RbCaF3 exhibits a bandgap of around 10.9 eV. CdF2 has a 8.0 eV bandgap.